Values from experiment

As measured, SiC (hexagonal, 298 K) is found to have a standard entropy of 16.5 J/(mol K).
As measured, SrCO3 (Pnma, 298.15 K) is found to have a standard entropy of 97.2 J/(mol K).
As measured, Mg (P63/mmc, hcp (A3), 298 K) is found to have a standard entropy of 32.68 J/(mol K).
Ca2P2O7 (β, 298 K) was studied experimentally, and its standard entropy equals 189.33 J/(mol K).